SrF2 (at 9000 nm) by measurement -> refractive index 1.37
Ag (film, at 550 nm) by measurement -> refractive index 0.05